Reported measurements

Task: give the experimental result for Eu0.83Fe4Sb12 (filled skutterudite, lattice part, 298 K).
Answer: thermal conductivity 2.8 W/(m K)

Task: give the experimental result for H2 (solid, para + 0.5% ortho, 10 K).
Answer: thermal conductivity 3 W/(m K)

Task: give the experimental result for Ni.
Answer: thermal conductivity 91 W/(m K)

Task: give the experimental result for C (diamond, type IIa, 473 K).
Answer: thermal conductivity 1300 W/(m K)

Q: What thermal conductivity has been measured for Nb4AlC3 (413 MAX phase, lattice part, 298 K)?
A: 3.9 W/(m K).

Q: What thermal conductivity has been measured for TaB2 (hexagonal)?
A: 21 W/(m K).

Q: What thermal conductivity has been measured for Zn (polycrystal, redistilled, cast, 223 K)?
A: 113 W/(m K).

Task: give the experimental result for Al (673 K).
Answer: thermal conductivity 230 W/(m K)

Q: What thermal conductivity has been measured for ZrSiO4 (zircon, 1273 K)?
A: 4.1 W/(m K).

Task: give the experimental result for Mg (293 K).
Answer: thermal conductivity 154 W/(m K)

Task: give the experimental result for Au (373 K).
Answer: thermal conductivity 312 W/(m K)

Task: give the experimental result for Ti3SiC2 (312 MAX phase, 298 K).
Answer: thermal conductivity 40 W/(m K)